Measured properties

Measurements on FeOOH (goethite, 298.15 K) yield a formation enthalpy of -559.33 kJ/mol.

Measurements on Li2SO4(H2O) (P21, 298.15 K) yield a formation enthalpy of -1736 kJ/mol.

By experiment, one obtains for KAlSi2O6 (leucite, 298 K) a formation enthalpy of -3034.2 kJ/mol.

By experiment, one obtains for AlOOH (diaspore, 298.15 K) a formation enthalpy of -999.4 kJ/mol.